What is the band gap of SrZnGeS4? It is 3.63 eV.

For Sr3Ir4Sn13, the band gap is zero.